## CsI (5s, for Cs)
Measured results
core-level binding energy: 24.8 eV

## Ce (3p3/2, for Ce)
Measured results
core-level binding energy: 1186 eV